Laboratory data

composition & method & density [g/cm³] \\
\hline
TiO2 (β) & experiment & 3.9 \\
Cs2Sn2Se6 (triclinic) & experiment & 4.762 \\
Ca3Fe2Si3O12 (andradite, printed as specific gravity) & experiment & 3.86 \\
KCa(H3O)3(UO2)7(PO4)4O4(H2O)8 (phosphuranylite) & experiment & 4.1 \\
BeSO4(H2O)4 (I-4c2, tetragonal) & experiment & 1.713 \\
La6NiGe2S14 (hexagonal, calculated from X-ray cell) & experiment & 4.626 \\
MgAl2O4 (ceramic, 99.8% pure) & experiment & 3.58 \\
Ca5(PO4)3F (P63/m, fluorapatite, X-ray density, 298 K) & experiment & 3.2007 \\
HgGa2S4 (I-4, direct experimental density, not x-ray) & experiment & 4.95 \\
Ca(AlSi2O6)2(H2O)2 (wairakite) & experiment & 2.2 \\
Be (drawn wire fibre) & experiment & 1.8 \\
K2Ca(SO4)2(H2O) (P21/m, syngenite, natural mineral, Kalusz) & experiment & 2.603 \\